Values from experiment

[measured] AgCl (78 K): zone-centre LO phonon = 23.9 meV